Laboratory data

Measurements on Fe2O3 (at 589 nm, hexagonal, in the basal plane) yield a refractive index of 3.22.
Measurements on Ca2B6O11(H2O)5 (at 589 nm, colemanite, greatest principal value) yield a refractive index of 1.61.
By experiment, one obtains for KNbO3 (long-wavelength electronic limit n_inf, extrapolated, least principal value) a refractive index of 2.102.
Measurements on H2O (at 589 nm, ice, hexagonal, single value) yield a refractive index of 1.309.
By experiment, one obtains for FeCl2 (at 589 nm, lawrencite, in the basal plane) a refractive index of 1.567.
By experiment, one obtains for LiNbO3 (at 532 nm, along c) a refractive index of 2.23.
By experiment, one obtains for MgF2 (at 4000 nm, Irtran 1, 298 K) a refractive index of 1.35.
By experiment, one obtains for Cs2S2O6 (P6322, at 589 nm, hexagonal K1_2, along c) a refractive index of 1.5438.
Measurements on Si (film, at 2500 nm, indicative, varies with preparation) yield a refractive index of 3.53.
Measurements on NaAlSi3O8 (at 589 nm, albite, least principal value) yield a refractive index of 1.527.
By experiment, one obtains for NaCa2Al5Si5O20(H2O)6 (at 589 nm, thomsonite, least principal value) a refractive index of 1.511.
By experiment, one obtains for PbSe (at 4000 nm) a refractive index of 5.
Measurements on Mg2Al4Si5O18 (at 589 nm, indialite, along c) yield a refractive index of 1.537.
By experiment, one obtains for TiO2 (I41/amd, powder, anatase, pigment, visible) a refractive index of 2.55.
Measurements on CaSiO3 (at 589 nm, α, pseudowollastonite, middle principal value) yield a refractive index of 1.611.
By experiment, one obtains for Be2(BO3)(OH) (Pbca, at 589 nm, hambergite, least principal value) a refractive index of 1.543.
By experiment, one obtains for CaCO3 (R-3c, at 546.1 nm, calcite, in the basal plane, 291 K) a refractive index of 1.6616.
By experiment, one obtains for NH4I (Fm-3m, at 589 nm, 293 K) a refractive index of 1.703.
Measurements on Mg0.6Fe1.4SiO4 (Pnma, at 589 nm, olivine, greatest principal value) yield a refractive index of 1.812.
By experiment, one obtains for C (Fd-3m, at 225 nm, diamond, natural diamond) a refractive index of 2.729.
By experiment, one obtains for KIO2F2 (at 530 nm, along c, 298 K) a refractive index of 1.569.
By experiment, one obtains for ZrSiO4 a refractive index of 1.94.
Measurements on SiO2 (at 589 nm, tridymite, synthetic, middle principal value) yield a refractive index of 1.47.
Measurements on KBr (at 1014 nm) yield a refractive index of 1.5441.
By experiment, one obtains for NaYCO3F2 (at 589 nm, greatest principal value) a refractive index of 1.622.
By experiment, one obtains for PbSbO2Cl (Cmcm, at 671 nm, nadorite, Li light, Djebel Nador sample, least principal value) a refractive index of 2.3.
By experiment, one obtains for LiGaO2 (at 470 nm, least principal value) a refractive index of 1.7534.
Measurements on Zn2SiO4 (at 589 nm, willemite, along c) yield a refractive index of 1.715.
By experiment, one obtains for In0.53Al0.11Ga0.36As (film, at 546.1 nm) a refractive index of 4.19.
By experiment, one obtains for SrAl3(PO4)2(OH)5(H2O) (R-3m, at 589 nm, goyazite, natural, Ukraine, along c) a refractive index of 1.641.
By experiment, one obtains for Al(OH)3 (at 589 nm, gibbsite, single value for anisotropic crystal) a refractive index of 1.58.
By experiment, one obtains for PbCuSO4(OH)2 (P21/m, at 589 nm, linarite, least principal value) a refractive index of 1.809.